Q: What refractive index has been measured for Ca2Mg5Si8O22(OH)2 (at 589 nm, tremolite, natural asbestos fibres, slightly impure, least principal value)?
A: 1.6.

Task: give the experimental result for ZnSe (ceramic, at 3000 nm, hot pressed).
Answer: refractive index 2.44

Task: give the experimental result for Co (at 701 nm, along c).
Answer: refractive index 2.66

Q: What refractive index has been measured for ZnTe (at 750 nm, cubic)?
A: 2.88.

Q: What refractive index has been measured for Al2O3 (R-3c, at 587.6 nm, ruby, ruby, 0.05 wt% Cr, along c, 295 K)?
A: 1.7601.

Task: give the experimental result for Al2O3 (R-3c, at 700 nm, ruby, doped with 0.05% Cr, in the basal plane).
Answer: refractive index 1.763

Task: give the experimental result for HfO2 (film).
Answer: refractive index 2.05

Q: What refractive index has been measured for Sr0.75Ba0.25Nb2O6 (at 633 nm, 4mm, along c)?
A: 2.299.

Task: give the experimental result for SiO2 (amorphous, silica glass).
Answer: refractive index 1.444

Task: give the experimental result for Al3(PO4)2(OH)3(H2O)5 (at 589 nm, wavellite, greatest principal value).
Answer: refractive index 1.55

Task: give the experimental result for SbSI (at 633 nm, greatest principal value).
Answer: refractive index 4.55

Q: What refractive index has been measured for Ca2P2O7 (at 589 nm, along c)?
A: 1.628.